compound & method & static permittivity \\
\hline
K2Mo2O7 (ceramic, microwave, conventionally sintered) & experiment & 7.5 \\
La(Co0.5Ti0.5)O3 (P21/c, ceramic, microwave frequency, sintered at 1440 C) & experiment & 30 \\
LiTaO3 (along 47° Y) & experiment & 43 \\
Ca(Y0.5Nb0.5)O3 (Pnma, ceramic, orthorhombic Pbnm, microwave frequency) & experiment & 31 \\
LiNbO3 (constant stress, along c) & experiment & 30 \\
BaTiO3 (tetragonal, along a, 298 K) & experiment & 4100 \\
TiO2 (tetragonal, in the basal plane) & experiment & 86 \\
ZnO (hexagonal, 300 K) & experiment & 7.9 \\
C (diamond, at about 140 GHz) & experiment & 5.7 \\
ZrTiO4 (ceramic, at 8.3 GHz) & experiment & 42 \\
Ba3CoTa2O9 (ceramic, perovskite, microwave, 7 GHz) & experiment & 25 \\
ThO2 (at 300 kHz, 298 K) & experiment & 19 \\
Sr0.75Ba0.25Nb2O6 (at 15 MHz, listed as constant stress, along c, 298 K) & experiment & 3400 \\
BeO (ceramic, substrate of density 2.9 g/cm3, at MHz frequency) & experiment & 6.5 \\
K0.48Na0.52Nb0.925Bi0.075O3 (ceramic, hot-pressed, 298 K) & experiment & 716 \\
Mg1.5Ni0.5SiO4 (Pnma, ceramic, olivine, microwave frequency, 93.0% dense) & experiment & 6.5 \\
NaBr (Fm-3m, NaCl structure) & experiment & 6 \\
Ba2NaNb5O15 (orthorhombic, along c, 298 K) & experiment & 50 \\
GaAs (sphalerite) & experiment & 12 \\
BaTiO3 (ceramic, laminate, 0.103 mol% V, 0.10 wt% MnO, 0.1 wt% SiO2 added) & experiment & 2000 \\
Al0.5Zr0.5O2 (film, typical value) & experiment & 14 \\
Bi0.5Pb0.5Sm0.05Fe0.45Ti0.5O3 (ceramic, tetragonal perovskite, at 10 kHz, 298 K) & experiment & 489 \\
Ag3AsS3 (proustite, along c, 295 K) & experiment & 21 \\
AlN (P63mc, film, wurtzite) & experiment & 9.5 \\